What is the forbidden gap of LaPt5? It has none, as it is a metal.

LaNi12B6 is a metal, with no forbidden gap.